tritin tetraoxide
Bandgap: 2.9 eV

Sn2SbS2I3
Bandgap: 1.5 eV